Reported measurements

- Ir0.802W0.198 (Ir solid solution): unit cell (measured) a = 3.85 Å
- LuCu2In (Fm-3m, MnCu2Al type): unit cell (measured) a = 6.51 Å
- Y0.05Ce0.95Cr0.96B4.04 (298 K): unit cell (measured) a = 5.97 Å, b = 11.54 Å, c = 3.54 Å
- Lu6Ni1.3Ga2.7 (I4/mcm, Y3Rh2 type): unit cell (measured) a = 11.38 Å, c = 24.39 Å
- MoB2 (P6/mmm, AlB2 (C32) type, boron-deficient, near 70 at.% B): unit cell (measured) a = 3.06 Å
- Cs2SnBr6: unit cell (measured) a = 10.8 Å
- MnTiF6 (powder, VF3 type, hexagonal axes): unit cell (measured) a = 5.42 Å
- SrRu4As12 (Im-3, filled skutterudite): unit cell (measured) a = 8.52 Å
- Al4C3 (R-3m, D7_1): unit cell (measured) a = 3.34 Å, c = 25.12 Å
- Sn14In10P21.2I8 (P42/m, type I clathrate): unit cell (measured) a = 24.75 Å, c = 11.07 Å
- KAlSi2O6 (Ia-3, cubic (high leucite), high-temperature phase, stable above 650 C): unit cell (measured) a = 13.57 Å
- U2O5 (γ, monoclinic): unit cell (measured) a = 5.41 Å, b = 5.48 Å, c = 5.41 Å